Laboratory data

Q: What formation enthalpy has been measured for AgCl?
A: -127.2 kJ/mol.

Task: give the experimental result for HfO2.
Answer: formation enthalpy -1146 kJ/mol

Q: What formation enthalpy has been measured for BaO?
A: -531 kJ/mol.

Task: give the experimental result for MnBr2 (hexagonal, 298 K).
Answer: formation enthalpy -384.9 kJ/mol

Q: What formation enthalpy has been measured for CdFe2O4?
A: -1069.8 kJ/mol.

Q: What formation enthalpy has been measured for FeF3 (298 K)?
A: -1042.3 kJ/mol.

Q: What formation enthalpy has been measured for KOCN (298 K)?
A: -418.65 kJ/mol.

Task: give the experimental result for Ca(H2PO2)2 (298 K).
Answer: formation enthalpy -1752.7 kJ/mol